Laboratory data

formula, source, optical gap [eV]
"TiO2 (film, indirect Tauc plot, chemical bath film annealed at 700 C, Tauc plot)", lab-measured, 2.9
"ZnO (film, doped with 2 at.% Al, sputtered at 275 C, optical absorption)", lab-measured, 3.4